As measured, ZnO (E1) is found to have a zone-centre TO phonon of 412 cm⁻¹. As measured, PbS (cubic) is found to have a zone-centre TO phonon of 65 cm⁻¹.